Measured properties

Experiment gives Fe2F5(H2O)7 (powder, Fe3+ in FeF5(OH2) octahedra, for Fe, 300 K) a quadrupole splitting of 0.58 mm/s.